Reported measurements

Task: give the experimental result for SiO2 (amorphous, silica glass, 273 to 1273 K).
Answer: linear thermal expansion coefficient 0.54 10⁻⁶/K

Q: What linear thermal expansion coefficient has been measured for NaBrO3 (303 K)?
A: 34 10⁻⁶/K.

Q: What linear thermal expansion coefficient has been measured for SrB2Si2O8 (powder, pekovite, along b, 1173 K)?
A: 9.4 10⁻⁶/K.

Task: give the experimental result for BeO (ceramic, typical value, 1473 K).
Answer: linear thermal expansion coefficient 9.4 10⁻⁶/K

Task: give the experimental result for Y3Al5O12 (Ia-3d, garnet, doped with 1 at% Nd, along [111], 273 to 523 K).
Answer: linear thermal expansion coefficient 7.8 10⁻⁶/K

Q: What linear thermal expansion coefficient has been measured for KBr (12 K)?
A: 0.36 10⁻⁶/K.

Task: give the experimental result for Al2O3 (film, plasma-sprayed coating, 373 to 973 K).
Answer: linear thermal expansion coefficient 7.8 10⁻⁶/K

Q: What linear thermal expansion coefficient has been measured for Hg (solid, in the basal plane, 85 to 194 K)?
A: 38 10⁻⁶/K.

Q: What linear thermal expansion coefficient has been measured for TiO2 (mean over a temperature range)?
A: 8.5 10⁻⁶/K.

Q: What linear thermal expansion coefficient has been measured for Te (hexagonal, 293 K)?
A: 17 10⁻⁶/K.

Task: give the experimental result for SiC.
Answer: linear thermal expansion coefficient 5.3 10⁻⁶/K

Q: What linear thermal expansion coefficient has been measured for LaTi2Al9O19 (473 K)?
A: 8 10⁻⁶/K.